Q: What density has been measured for Pb9As13S28 (P21, liveingite)?
A: 5.3 g/cm³.